Measurements on Ag0.6Pd0.4 yield a density of 11 g/cm³.
By experiment, one obtains for Ru (listed as specific gravity) a density of 12 g/cm³.
Measurements on MgAl2O4 (Fd-3m, spinel, specific gravity of mineral) yield a density of 3.6 g/cm³.
Measurements on Mg3ClB7O13 (boracite, printed as specific gravity) yield a density of 3 g/cm³.
By experiment, one obtains for Dy (P63/mmc, hcp, 293 K) a density of 8.5 g/cm³.
Measurements on PdBiTe (P213, michenerite, calculated from X-ray cell) yield a density of 10 g/cm³.
By experiment, one obtains for DyAs0.15V0.85O4 (I41/amd, zircon) a density of 5.8 g/cm³.
By experiment, one obtains for CaLa2S4 a density of 4.6 g/cm³.
By experiment, one obtains for MgCl2(H2O)6 (C2/m, bischofite) a density of 1.6 g/cm³.
By experiment, one obtains for Po a density of 9.3 g/cm³.
Measurements on Sm2O2SO4 (orthorhombic) yield a density of 6.5 g/cm³.
Measurements on Pd77.5Cu6Si16.5 (amorphous, as-solidified melt-spun ribbon) yield a density of 10 g/cm³.
Measurements on N2O (solid, 78 K) yield a density of 1.6 g/cm³.
Measurements on Po (cubic, 293 K) yield a density of 9.3 g/cm³.
Measurements on As4S3 (dimorphite (II), natural mineral) yield a density of 3.6 g/cm³.
By experiment, one obtains for Ne (solid, solid state) a density of 1.4 g/cm³.
Measurements on Ag2HgI4 (tetragonal) yield a density of 6 g/cm³.
By experiment, one obtains for SiO2 (amorphous, film, LPCVD from SiCl2H2 + N2O at 900 C, contains Cl) a density of 2.2 g/cm³.
Measurements on Mg3Si2O5(OH)4 (serpentine) yield a density of 2.6 g/cm³.
By experiment, one obtains for Zn2AsO4OH (P-1, paradamite, X-ray density from cell) a density of 4.7 g/cm³.
Measurements on Sn3Se5Cl2 yield a density of 5.3 g/cm³.
Measurements on PbCO3 (Pnma, cerussite, 298 K) yield a density of 6.6 g/cm³.
By experiment, one obtains for Al2O3 (ceramic, 99% Al2O3 substrate ceramic, apparent density) a density of 3.9 g/cm³.
By experiment, one obtains for Ca4Al2Fe2O10 (brownmillerite) a density of 3.7 g/cm³.